Experimental results

Researchers measured Ni and found that its shear modulus is 73.1 GPa.

Researchers measured Fe (polycrystal) and found that its shear modulus is 82.3 GPa.